Experimental results

composition	formation enthalpy (experimental) [kJ/mol]
(NH4)2SO3(H2O) (monoclinic, 298 K)	-1185
Ca3Al2O6(CaSO4)(H2O)12 (298 K)	-8714.4